Values from experiment

CaMgSi2O6 (diopside, shortest at M1 site, for Mg-O) was studied experimentally, and its bond length equals 2.1 Å.
ZnMoO4(H2O)2 (P21, mean, to molybdate oxygens, for Zn-O) was studied experimentally, and its bond length equals 2.1 Å.
Li13Si4 (Pbam, for Si-Si) was studied experimentally, and its bond length equals 2.4 Å.
As measured, NaCl (derived from measured density and Avogadro number, for Na-Cl) is found to have a bond length of 2.8 Å.